{"formula": "Bi2Te3 (tellurobismuthite)", "source": "measured", "unit cell": "a = 4.383 Å, c = 30.487 Å"}
{"formula": "Fe2TiO4 (Fd-3m, ceramic, cubic spinel, as sintered, small oxygen excess)", "source": "measured", "unit cell": "a = 8.54 Å"}
{"formula": "CuSm3SiS7 (hexagonal)", "source": "measured", "unit cell": "c = 5.697 Å"}
{"formula": "Ti2CH (approximate formula)", "source": "measured", "unit cell": "c = 5.04 Å"}
{"formula": "CdSb (Be CdSb type)", "source": "measured", "unit cell": "a = 6.47 Å, b = 8.25 Å, c = 8.53 Å"}
{"formula": "TbB12 (Fm-3m, UB12 type)", "source": "measured", "unit cell": "a = 7.504 Å"}
{"formula": "K3P (hexagonal)", "source": "measured", "unit cell": "a = 5.69 Å"}
{"formula": "CoFe2O4 (Fd-3m, spinel)", "source": "measured", "unit cell": "a = 8.355 Å"}
{"formula": "Tc (P63/mmc, hcp, 298 K)", "source": "measured", "unit cell": "a = 2.741 Å, c = 4.397 Å"}
{"formula": "Li3In2(PO4)3 (β, monoclinic high-temperature modification)", "source": "measured", "unit cell": "a = 8.592 Å"}
{"formula": "CaH2 (PbCl2-like, Pbnm axis setting)", "source": "measured", "unit cell": "a = 6.838 Å, b = 5.936 Å, c = 3.6 Å"}
{"formula": "Dy2Ba4Cu7O15 (247, O15-delta)", "source": "measured", "unit cell": "a = 3.864 Å, b = 3.879 Å, c = 50.39 Å"}
{"formula": "DyCl3(H2O)6 (298 K)", "source": "measured", "unit cell": "b = 6.491 Å"}
{"formula": "Mg3Si2O5(OH)4 (orthochrysotile 2Orcl)", "source": "measured", "unit cell": "c = 14.64 Å"}
{"formula": "Ba7Nb3.84Mo1.16O20.08 (P-3m1, powder, 7H polytype, hydrated, 298 K)", "source": "measured", "unit cell": "a = 5.865 Å, c = 16.532 Å"}
{"formula": "Ca9SrCO3(PO4)6 (P63/m, H5_7 type)", "source": "measured", "unit cell": "c = 6.9 Å"}
{"formula": "CdPb2TeO6 (monoclinic)", "source": "measured", "unit cell": "a = 10.072 Å, b = 5.72 Å, c = 10.158 Å"}
{"formula": "Co0.65Zn0.35Fe2O4 (Fd-3m, ceramic, spinel)", "source": "measured", "unit cell": "a = 8.418 Å"}
{"formula": "W2C (hcp, in equilibrium with W)", "source": "measured", "unit cell": "a = 2.99 Å, c = 4.69 Å"}
{"formula": "ThSiO4 (β, monazite type (huttonite), natural mineral)", "source": "measured", "unit cell": "a = 6.8 Å, b = 6.96 Å, c = 6.54 Å"}
{"formula": "FeYbO3 (orthorhombic)", "source": "measured", "unit cell": "a = 5.233 Å, b = 5.557 Å, c = 7.57 Å"}
{"formula": "Ba(Fe0.5W0.5)O3 (perovskite, (NH4)3FeF6 type)", "source": "measured", "unit cell": "a = 8.133 Å"}
{"formula": "TlCu2S2 (I4/mmm)", "source": "measured", "unit cell": "a = 3.777 Å, c = 13.379 Å"}
{"formula": "Mn (Im-3m, δ, phase stable above 1410 K)", "source": "measured", "unit cell": "a = 3.08 Å"}